{"formula": "NiCO3(H2O)6 (C2/c, hellyerite, calculated from X-ray cell)", "source": "experimental", "density [g/cm³]": 2.06}